Laboratory data

By experiment, one obtains for U (500 K) a thermal conductivity of 32 W/(m K).
By experiment, one obtains for SiO2 (quartz, along c, 366.5 K) a thermal conductivity of 8.4 W/(m K).
Measurements on Si3N4 (373 K) yield a thermal conductivity of 20 W/(m K).
By experiment, one obtains for Fe (ingot iron, 99.9+% purity, 298 K) a thermal conductivity of 71 W/(m K).
By experiment, one obtains for Fe0.923Si0.077 (approximate, composition from weight percent, 573 K) a thermal conductivity of 28 W/(m K).
Measurements on Cu3SbSe4 (total thermal conductivity, 673 K) yield a thermal conductivity of 1 W/(m K).
By experiment, one obtains for Al2O3 (sapphire, 150 K) a thermal conductivity of 150 W/(m K).
Measurements on PbSe (Fm-3m, 1.5e+20 carriers per cm³, rock-salt, total, n-type, Sb-doped, 300 K) yield a thermal conductivity of 5.1 W/(m K).